Reported measurements

Task: give the experimental result for Ni (>99% purity).
Answer: Young's modulus 207 GPa

Task: give the experimental result for CaF2 (polycrystal, hot-pressed Irtran, 298 K).
Answer: Young's modulus 99 GPa